Laboratory data

compound	monoclinic angle β (measured) [°]
Pb14As6S23 (jordanite)	117.79
LiCu2BP2O8(OH)2 (monoclinic)	91.019
Ho2O3 (B-type)	99.98
IrB1.35 (monoclinic)	91.07